Values from experiment

- BaGeS3 (orthorhombic): density (measured) 3.8 g/cm³
- Si3N4 (α): density (measured) 3.185 g/cm³
- H2 (P63/mmc, powder, hcp, pure parahydrogen, 1.65 K): density (measured) 0.088 g/cm³
- Au (as cast, 293 K): density (measured) 19.25 g/cm³
- Cs2SO4 (298 K): density (measured) 4.2 g/cm³
- SnO2 (P42/mnm, rutile): density (measured) 6.85 g/cm³
- C (diamond, from specific gravity): density (measured) 3.5 g/cm³
- Re: density (measured) 20.9 g/cm³